Experimental results

HoPt2Al3 (Cmmm, YPt2Al3 type, for Ho) was studied experimentally, and its effective paramagnetic moment equals 10.59 μB.
Nd (α, for Nd, 31 to 145 K) was studied experimentally, and its effective paramagnetic moment equals 3.34 μB.
As measured, Dy (P63/mmc, α, for Dy, 298 K) is found to have an effective paramagnetic moment of 10.83 μB.
As measured, Co2Ti (cubic Laves phase, modified Curie-Weiss law, for Co) is found to have an effective paramagnetic moment of 0.45 μB.
Sc2FeRu1.2Ir3.8B2 (for Fe) was studied experimentally, and its effective paramagnetic moment equals 4.78 μB.
CeIr2Si2 (P-CeIr2Si2, for Ce) was studied experimentally, and its effective paramagnetic moment equals 1.9 μB.
As measured, TbFe4As12 (Im-3, filled skutterudite, per formula unit, one rare-earth atom, for Tb) is found to have an effective paramagnetic moment of 9.76 μB.
As measured, LiVO1.9F0.1 (polycrystal, rhombohedral, low-temperature phase, fit below 400 K with constant term, for V) is found to have an effective paramagnetic moment of 0.42 μB.
As measured, TbCoSi2 (Cmcm, CeNiSi2 type, for Tb) is found to have an effective paramagnetic moment of 9.8 μB.
As measured, Tb2Fe3Si5 (P4/mnc, Sc2Fe3Si5 type, for Tb) is found to have an effective paramagnetic moment of 9.6 μB.
MnSi (P213, B20, for Mn) was studied experimentally, and its effective paramagnetic moment equals 2.2 μB.
FeI2 (CdI2 type, for Fe, 295 K) was studied experimentally, and its effective paramagnetic moment equals 5.75 μB.
Tb (hcp, for Tb) was studied experimentally, and its effective paramagnetic moment equals 9.77 μB.
As measured, TbN (Fm-3m, NaCl type, for Tb) is found to have an effective paramagnetic moment of 9.5 μB.
NH4V(SO4)2(H2O)12 (Curie-Weiss fit, for V) was studied experimentally, and its effective paramagnetic moment equals 2.62 μB.
As measured, UBi2 (for U) is found to have an effective paramagnetic moment of 3.4 μB.
KMnF4 (powder, for Mn) was studied experimentally, and its effective paramagnetic moment equals 4.9 μB.
MgGa1.75Mn0.25O4 (for Mn) was studied experimentally, and its effective paramagnetic moment equals 4.92 μB.
As measured, Ho2(SO4)3(H2O)8 (for Ho) is found to have an effective paramagnetic moment of 10.43 μB.
As measured, UGe2 (ZrSi2 type, for U, along c) is found to have an effective paramagnetic moment of 2.5 μB.
As measured, DyIrSi3 (for Dy) is found to have an effective paramagnetic moment of 10.41 μB.
UFe4P12 (Im-3, filled skutterudite, for U) was studied experimentally, and its effective paramagnetic moment equals 2.25 μB.
As measured, Mn2SiO4 (Pnma, tephroite, for Mn) is found to have an effective paramagnetic moment of 5.86 μB.
La2Ni0.5Li0.5O4 (for Ni) was studied experimentally, and its effective paramagnetic moment equals 1.91 μB.
(N2H5)3CrF6 (for Cr, 298 K) was studied experimentally, and its effective paramagnetic moment equals 4.3 μB.
CeCr2B6 (Immm, cerium taken as nonmagnetic, fit above 77 K, for Cr) was studied experimentally, and its effective paramagnetic moment equals 1.71 μB.
Cr(NH3)5Br2 (for Cr, 90 K) was studied experimentally, and its effective paramagnetic moment equals 4.8 μB.
As measured, MnO (fit above 120 K, for Mn) is found to have an effective paramagnetic moment of 6.26 μB.
As measured, NdIrSi (P213, LaIrSi (ZrOS) type, for Nd) is found to have an effective paramagnetic moment of 3.62 μB.
As measured, CrCl2 (for Cr) is found to have an effective paramagnetic moment of 4.88 μB.
As measured, (Ti0.9V0.1)2O3 (for V) is found to have an effective paramagnetic moment of 2.5 μB.
As measured, K2Cu(SO4)2(H2O)6 (for Cu) is found to have an effective paramagnetic moment of 1.93 μB.